compound, source, unit cell
KOs2O6 (β-pyrochlore), experimental, a = 10.099 Å
Na5P3O10 (Phase I (high-temperature form)), experimental, "a = 9.61 Å, b = 5.34 Å, c = 19.73 Å"
"Au0.86Sn0.14 (P63/mmc, ζ, Mg type)", experimental, "a = 2.923 Å, c = 4.782 Å"
"ErVO4 (I41/amd, zircon)", experimental, "a = 7.1 Å, c = 6.279 Å"
SnBi2S4 (hexagonal), experimental, "a = 13.5 Å, c = 4 Å"
La2CuO4 (orthorhombic), experimental, "a = 5.36 Å, b = 5.4 Å, c = 13.14 Å"
"Sr4Sn2Se10 (orthorhombic, 200 K)", experimental, "a = 12.028 Å, b = 16.541 Å, c = 8.611 Å"
AlAs (cubic), experimental, a = 5.662 Å